Experimental results

When MnSO4(H2O)5 (triclinic, 298 K) is measured, the formation enthalpy is -2550 kJ/mol.